By experiment, one obtains for InSb (F-43m, zincblende) a bulk modulus of 46.5 GPa.
Measurements on Hf yield a bulk modulus of 110 GPa.
By experiment, one obtains for Ce (Fm-3m, γ, fcc, 300 K) a bulk modulus of 21.5 GPa.
By experiment, one obtains for UN a bulk modulus of 200 GPa.
Measurements on SiO2 (alpha-quartz, isothermal, 298 K) yield a bulk modulus of 37.4 GPa.
By experiment, one obtains for LiF (polycrystal, cubic, polycrystal average from single-crystal data, 293 K) a bulk modulus of 67 GPa.
By experiment, one obtains for Si (4-coordinated) a bulk modulus of 98.4 GPa.
Measurements on Mg0.44Fe0.56O (magnesiowustite, adiabatic) yield a bulk modulus of 159 GPa.
By experiment, one obtains for TeO2 (tetragonal) a bulk modulus of 44.4 GPa.
Measurements on Fe3O4 (Fd-3m, magnetite, inverse spinel, isothermal) yield a bulk modulus of 180 GPa.
By experiment, one obtains for NaCl (halite, adiabatic, 298 K) a bulk modulus of 24.9 GPa.
Measurements on GeO2 (P42/mnm, rutile) yield a bulk modulus of 265 GPa.
Measurements on MgSiO3 (perovskite, adiabatic) yield a bulk modulus of 262 GPa.
By experiment, one obtains for MnTe a bulk modulus of 54 GPa.
By experiment, one obtains for LiI (Fm-3m, NaCl structure, 298 K) a bulk modulus of 19.16 GPa.
Measurements on Mg2C3 (β, monoclinic) yield a bulk modulus of 103 GPa.
Measurements on MgSiO3 (perovskite, VRH aggregate from single-crystal moduli, 298 K) yield a bulk modulus of 246.4 GPa.
By experiment, one obtains for RbCaF3 (Pm-3m, cubic perovskite, adiabatic, from single-crystal elastic constants, 298 K) a bulk modulus of 50.33 GPa.
Measurements on Be (Reuss value from measured single-crystal elastic constants, 300 K) yield a bulk modulus of 114.3 GPa.
Measurements on MgSiO3 (perovskite, K' assumed 4) yield a bulk modulus of 247 GPa.
Measurements on MgF2 (P42/mnm, rutile, isothermal, pressure derivative fixed at 5.1, 298 K) yield a bulk modulus of 97.1 GPa.
By experiment, one obtains for C70 (Fm-3m, fcc, partial fcc to rh transition during compression, 365 K) a bulk modulus of 7.9 GPa.
By experiment, one obtains for MgTi2O5 (Cmcm, karrooite (pseudobrookite type), ordered cations, K' fixed at 4) a bulk modulus of 165 GPa.
Measurements on CO2 (I, high-pressure phase, zero-pressure value) yield a bulk modulus of 6 GPa.
Measurements on ZnS (cubic (c-ZnS)) yield a bulk modulus of 77.1 GPa.
Measurements on W (298 K) yield a bulk modulus of 323 GPa.
By experiment, one obtains for Fe3C (cementite, ferromagnetic state, equation of state fit, 300 K) a bulk modulus of 175.4 GPa.
By experiment, one obtains for NaCl (from single-crystal elastic constants, 195 K) a bulk modulus of 25.8 GPa.
Measurements on TaC0.994 (ceramic, hot-pressed, 15% porosity, adjusted to zero porosity, 298 K) yield a bulk modulus of 345 GPa.
By experiment, one obtains for Ag (0 K) a bulk modulus of 108.7 GPa.
By experiment, one obtains for Ta2AlC (MAX 211) a bulk modulus of 251 GPa.
Measurements on CaMgSi2O6 (diopside, 300 K) yield a bulk modulus of 114 GPa.